Reported measurements

When Be3Al2Si6O18 (P6/mcc, beryl, period of triangular nanocage lattice, water-containing crystal) is measured, the unit cell is a = 9.21 Å.

When Tl2Ba2Ca2Cu3O10 (Tl-2223, self-flux grown, nominal oxygen content) is measured, the unit cell is a = 3.855 Å.

Researchers measured Tm2RuB6 (powder, Y2ReB6 type) and found that its unit cell is a = 9.06 Å, b = 11.42 Å, c = 3.609 Å.

When PbSO4 (barite type (anglesite), Pbnm setting) is measured, the unit cell is a = 6.959 Å, b = 8.482 Å, c = 5.398 Å.

Researchers measured Yb5In2Sb6 (orthorhombic) and found that its unit cell is c = 4.512 Å.

When Cu2FeSiS4 (orthorhombic) is measured, the unit cell is a = 7.421 Å.

Researchers measured PrH3(SeO3)2(Se2O5) and found that its unit cell is a = 12.933 Å, b = 7.334 Å, c = 10.811 Å.

Researchers measured Mg2Sn (Fm-3m, antifluorite, 298 K) and found that its unit cell is a = 6.765 Å.

When Cu2CdGeSe4 (β, orthorhombic) is measured, the unit cell is a = 8.097 Å, b = 6.893 Å, c = 6.626 Å.

When Ag7SnS5I (cubic) is measured, the unit cell is a = 10.823 Å.

Researchers measured La2Ni7 (P63/mmc, Ce2Ni7 type) and found that its unit cell is a = 5.059 Å, c = 24.68 Å.

When Ru2FeSi (Heusler, L21/B2, L21 and B2 order coexist, 298 K) is measured, the unit cell is a = 5.865 Å.

When Eu2GeS4 (monoclinic) is measured, the unit cell is b = 8.146 Å.

Researchers measured MnO(OH) (CdI2 type) and found that its unit cell is a = 3.32 Å, c = 4.71 Å.

Researchers measured NH4NO3 (P4bm, II, tetragonal, form stable 84-125 C) and found that its unit cell is a = 5.75 Å.

Researchers measured ErCl3 (AlCl3 type) and found that its unit cell is a = 6.813 Å, b = 11.804 Å, c = 6.398 Å.